Measurements on Al (Fm-3m, (100) face, fcc) yield a work function of 4.2 eV. By experiment, one obtains for Mo (outgassed surface) a work function of 4.41 eV. By experiment, one obtains for Re (polycrystal, preferred literature value) a work function of 4.95 eV. By experiment, one obtains for W (most densely packed face) a work function of 5.3 eV. By experiment, one obtains for RuO2 a work function of 5 eV. Measurements on Eu (Im-3m, bcc) yield a work function of 2.5 eV. Measurements on TiO2 yield a work function of 4.7 eV. Measurements on SiO2 (effective work function, 2000 K) yield a work function of 5 eV. Measurements on C (graphene) yield a work function of 4.5 eV. By experiment, one obtains for Pt2Si a work function of 5.6 eV. Measurements on Dy yield a work function of 3.2 eV. Measurements on V2O5 (approximate value) yield a work function of 6.9 eV. By experiment, one obtains for W ((111) face, Richardson plot, extrapolated to 0 K) a work function of 4.38 eV. Measurements on Re (Richardson value, A = 66 A/cm2/K2) yield a work function of 4.85 eV. By experiment, one obtains for RuO2 (uniformly oxidised above 600 C) a work function of 4.95 eV. By experiment, one obtains for C (monolayer, graphene, single-layer graphene, approximate) a work function of 4.5 eV. By experiment, one obtains for Ho2O3 (apparent (Richardson) work function) a work function of 2.3 eV. Measurements on NbB2 (probably effective work function, type uncertain) yield a work function of 3.65 eV. By experiment, one obtains for W ((116) face, Richardson work function, from slope of Richardson plot) a work function of 4.3 eV. By experiment, one obtains for USi2 a work function of 3 eV. By experiment, one obtains for ZnO ((0001) face, cleaved at 300 K) a work function of 4.25 eV. Measurements on Ru yield a work function of 4.52 eV. Measurements on Ir yield a work function of 5.26 eV. Measurements on Si ((111) face, n-type, low temperature, flat band) yield a work function of 4.65 eV.